Values from experiment

composition & method & Néel temperature [K] \\
\hline
MnTe2 (Pa-3, pyrite) & experiment & 83.8 \\
NpCu2Ge2 (I4/mmm, ThCr2Si2 type) & experiment & 34 \\
Dy3Al5O12 (zero field) & experiment & 2.544 \\
Mn2.3As (P4/nmm, Cu2Sb (C38) type) & experiment & 573 \\
Cr2O3 (R-3c, corundum) & experiment & 308 \\
Fe2TiO4 (ulvospinel) & experiment & 120 \\
EuPt4Ge12 (Im-3, filled skutterudite, uppermost of three transitions) & experiment & 1.78 \\
SmPdSb (hexagonal) & experiment & 18 \\
NpPd3 & experiment & 53 \\
CoF2 & experiment & 37.7 \\
Mn3Zn0.99N (polycrystal, antiperovskite) & experiment & 185 \\
ScFe4Al8 & experiment & 120 \\
Dy2BaNiO5 (polycrystal) & experiment & 59 \\
Ca0.85Bi0.15MnO3 (orthorhombic perovskite) & experiment & 110 \\
FeTiO3 (R-3, ilmenite) & experiment & 55 \\
LaTiO3 (G-type) & experiment & 146 \\